Experimental results

| formula | transition pressure [GPa], experimental |
|---|---|
| Fe3O4 (Fd-3m, magnetite, inverse spinel, approximate onset, sluggish, to orthorhombic CaTi2O4-type structure) | 21 |
| SiO2 (cristobalite, to metastable seifertite, on compression, approximate, 298 K) | 40 |
| HoGa2 (P6/mmm, AlB2 type, to hP3-UHg2 type, 298 K) | 4 |
| PbTe (metallization) | 12 |